Values from experiment

As measured, Y5S7 is found to have a melting point of 1520 °C.
ClF (solid) was studied experimentally, and its melting point equals -155 °C.
As measured, CaSiGeAl2O8 is found to have a melting point of 1460 °C.
KTaO3 (Pm-3m, cubic perovskite) was studied experimentally, and its melting point equals 1360 °C.
Mg2TiO4 (congruent) was studied experimentally, and its melting point equals 1730 °C.
CrB (Cmcm, CrB type, congruent) was studied experimentally, and its melting point equals 2100 °C.
Mg (99.8% purity) was studied experimentally, and its melting point equals 650 °C.
As measured, TaF5 is found to have a melting point of 97 °C.
GaCl2 was studied experimentally, and its melting point equals 172 °C.
As measured, Cr2O3 (corundum) is found to have a melting point of 2400 °C.
Fe2P was studied experimentally, and its melting point equals 1370 °C.
As measured, Se (grey (trigonal)) is found to have a melting point of 217 °C.
As measured, Ca3(VO4)2 (incongruent) is found to have a melting point of 1380 °C.
As measured, K4MnCl6 (incongruent) is found to have a melting point of 448 °C.
As measured, CrB2 (hexagonal, approximate) is found to have a melting point of 2200 °C.
As measured, Ac is found to have a melting point of 1050 °C.